Measured properties

formula & method & hyperfine field [T] \\
\hline
Nd3Fe24.5Cr4.5 (Fe site type 1, for Fe, 4.2 K) & experiment & 27.3 \\
DyCo2Fe2B (6i1 site, for Fe, 85 K) & experiment & 18.3 \\
Cu0.5Co0.5Fe1.99Gd0.01O4 (powder, spinel, A (tetrahedral) site, for Fe, 298 K) & experiment & 48.92 \\
Dy1.13Fe4B4 (Dy site, for Dy, 4.2 K) & experiment & 556 \\